[lab-measured] LiNbO3 (at 633 nm, r22 (r222), clamped, 0.5 mol% In-doped congruent, 298 K): Pockels coefficient = 4.5 pm/V